Values from experiment

- Ta2GaC (P63/mmc, theoretical density from lattice parameters): density (experimental) 13.05 g/cm³
- Eu (Im-3m, bcc): density (experimental) 5.244 g/cm³
- SiO2 (298 K): density (experimental) 2.66 g/cm³
- Th (298 K): density (experimental) 11.6 g/cm³
- Zn: density (experimental) 7.09 g/cm³
- Mn3B7O13Cl (Pca21, chambersite): density (experimental) 3.49 g/cm³
- Sb2Te3 (849 K): density (experimental) 6.297 g/cm³
- MnSO4(H2O) (C2/c, szmikite, X-ray density from cell): density (experimental) 2.943 g/cm³
- NiCl2(H2O)6 (C2/m, nickelbischofite): density (experimental) 1.932 g/cm³
- CaAl2Si4O12(H2O)6 (chabazite, specific gravity of mineral): density (experimental) 2.1 g/cm³
- ZnS (hexagonal (alpha-ZnS)): density (experimental) 4.09 g/cm³
- TaB2 (P6/mmm, C32): density (experimental) 12.62 g/cm³
- Sm2PbSe4 (α, cubic, calculated from X-ray cell): density (experimental) 7.91 g/cm³
- Te (hexagonal, specific gravity, depends on preparation method): density (experimental) 6.25 g/cm³
- Ce2Mg3(NO3)12(H2O)24: density (experimental) 2 g/cm³
- Ca3Cr2(SiO4)3 (Ia-3d, uvarovite, specific gravity, natural mineral): density (experimental) 3.77 g/cm³